composition & method & saturation moment per atom [μB] \\
\hline
Zn0.3Ni0.7Fe2O4 (Fd-3m, spinel, low temperature) & experiment & 0.6 \\
Zn0.95V0.05O (film, PLD film on sapphire, grown at 600-650 C in 0.1 Torr oxygen) & experiment & 0.015 \\